Experimental results

Q: What nanoindentation hardness has been measured for Ti0.5Al0.5N (film, arc ion plated coating, after annealing 300 °C, 298 K)?
A: 2900 kgf/mm².